Measured properties

| formula | refractive index, measured |
|---|---|
| CaB6O10(H2O)5 (P21/c, at 589 nm, gowerite, middle principal value) | 1.501 |
| SiO2 (amorphous, film, at 632.8 nm, deposited from SiCl2H2 + N2O at 900 C, contains some Cl) | 1.46 |
| MgAl2(SO4)4(H2O)22 (at 589 nm, pickeringite, middle principal value) | 1.48 |
| Ca2Pb3(AsO4)3Cl (P63/m, at 589 nm, hedyphane, natural Sr-bearing sample, along c) | 2.01 |
| BaTiO3 (at 546 nm, tetragonal (4mm), in the basal plane) | 2.44 |
| CaCO3 (R-3c, at 226.5 nm, calcite, relative to air, along c, 288 K) | 1.5491 |
| Pb5(PO4)3Cl (at 589 nm, apatite, in the basal plane) | 2.058 |
| As20Ge20S60 (amorphous, film, at 632.8 nm, before light exposure, film under 100 nm thick) | 2.369 |
| CaAl2Si2O8(H2O)4.5 (at 589 nm, gismondine, middle principal value) | 1.54 |
| CuInS2 (at 1600 nm, along c, 298 K) | 2.6087 |
| AlO(OH) (at 589 nm, boehmite, least principal value) | 1.638 |
| MgGeO3 (at 589 nm, middle principal value) | 1.755 |
| Na0.25K0.51Mg2.98Ca0.99Fe1.20Al7.25Si27.50O72(H2O)23.12 (at 589 nm, ferrierite, natural sample, analysed composition, least principal value) | 1.488 |
| CaAl2Si4O12(H2O)2 (at 589 nm, wairakite, middle principal value) | 1.501 |
| GaN (P63mc, wurtzite, average between LO phonon and gap (n infinity), in the basal plane, 298 K) | 2.3 |
| LiNa5(PO4)2 (P212121, at 589 nm, olympite, greatest principal value) | 1.512 |
| Ge (at 124 nm) | 0.88 |
| Au (at 774 nm, electropolished) | 0.08 |
| RbH2PO4 (at 600 nm, along c, 298 K) | 1.47 |
| ZnFe2(AsO4)2(OH)2(H2O)4 (P21/c, at 589 nm, ojuelaite, greatest principal value) | 1.798 |
| Al2O3 (R-3c, at 589 nm, corundum, blue sapphire, in the basal plane) | 1.772 |
| K1.65(NH4)0.35SO4 (Pnma, at 589 nm, taylorite, approximate composition, least principal value) | 1.5008 |
| LiI (Eu-doped) | 1.96 |
| YbF3 (at 589 nm, middle principal value) | 1.575 |
| Na3AlF6 (P21/c, at 589 nm, cryolite, monoclinic, least principal value) | 1.338 |
| TlIO3 (at 532 nm, in the basal plane, 298 K) | 2.04 |
| K2MgSi5O12 (at 589 nm, β) | 1.505 |
| KCN (P213, at 589 nm, cubic) | 1.41 |
| FeTeO3(OH)(H2O) (P21/c, at 589 nm, sonoraite, middle principal value) | 2.023 |
| CoGa2O4 (Fd-3m, at 300 nm, spinel) | 2.212 |
| KCl (Fm-3m, at 396.8 nm, sylvine, 293 K) | 1.5115 |
| CaF2 (at 2000 nm, 298 K) | 1.42 |